Reported measurements

When Ba4K6B8O19 (incongruent) is measured, the melting point is 869 °C.
Researchers measured Pt0.852Co0.148 (liquidus, 5 wt% Co) and found that its melting point is 1765 °C.
Researchers measured ZnBr2(H2O)3 and found that its melting point is -5 °C.
Researchers measured PbS (Fm-3m, rocksalt) and found that its melting point is 1077 °C.
When TiBe2 (incongruent) is measured, the melting point is 1350 °C.
Researchers measured DyS (Fm-3m, NaCl type) and found that its melting point is 1977 °C.
When SrAl0.5Nb0.5O3 (congruent) is measured, the melting point is 1790 °C.
When Al2O3 is measured, the melting point is 2074 °C.
When YbFeO3 (approximate) is measured, the melting point is 1690 °C.
When H2 (solid, normal hydrogen) is measured, the melting point is -259.2 °C.
When Rh (Fm-3m, cubic close packed) is measured, the melting point is 1970 °C.
Researchers measured YAlO3 (perovskite) and found that its melting point is 1917 °C.
Researchers measured Na3AsO4(H2O)10 and found that its melting point is 85 °C.
When HgEuGeSe4 (orthorhombic, congruent) is measured, the melting point is 764 °C.
Researchers measured Ni(ClO3)2(H2O)6 (melt decomposes) and found that its melting point is 80 °C.
Researchers measured SO2(NH2)2 and found that its melting point is 92 °C.